MnAs (hexagonal, 298 K) | lab-measured | standard entropy 60 J/(mol K)
PdO (298 K) | lab-measured | standard entropy 39.33 J/(mol K)
Co (hex, 298 K) | lab-measured | standard entropy 30 J/(mol K)
NaOH (298 K) | lab-measured | standard entropy 64.56 J/(mol K)
Sn (white tin, tetragonal, 298 K) | lab-measured | standard entropy 51.4 J/(mol K)
Ag (Fm-3m, fcc, 298 K) | lab-measured | standard entropy 42.55 J/(mol K)
SrO (Fm-3m, B1, 298 K) | lab-measured | standard entropy 55.5 J/(mol K)
MgO (periclase, 298 K) | lab-measured | standard entropy 26.9 J/(mol K)
LiI (298 K) | lab-measured | standard entropy 87 J/(mol K)
NH4Cl (β, 298 K) | lab-measured | standard entropy 94.56 J/(mol K)
TiCl2 (298.15 K) | lab-measured | standard entropy 87.345 J/(mol K)
Na2B8O13 (298 K) | lab-measured | standard entropy 276.1 J/(mol K)
Bi2O3 (298 K) | lab-measured | standard entropy 151 J/(mol K)
PbSiO3 | lab-measured | standard entropy 110.04 J/(mol K)
GeSe (298.15 K) | lab-measured | standard entropy 79.6 J/(mol K)
AlH3 (298 K) | lab-measured | standard entropy 30 J/(mol K)
HgS (298 K) | lab-measured | standard entropy 82 J/(mol K)
Sn (β, 298 K) | lab-measured | standard entropy 51.55 J/(mol K)
Ga (orthorhombic, 298 K) | lab-measured | standard entropy 41.1 J/(mol K)
Tl3PO4 (298 K) | lab-measured | standard entropy 270.5 J/(mol K)
Ni0.95Se (298.15 K) | lab-measured | standard entropy 71.4 J/(mol K)
CaCrO4 (298 K) | lab-measured | standard entropy 134 J/(mol K)
Tl5Te2Br (298 K) | lab-measured | standard entropy 483.4 J/(mol K)
PbSe (second-law value extrapolated from high temperature, 298.15 K) | lab-measured | standard entropy 108.7 J/(mol K)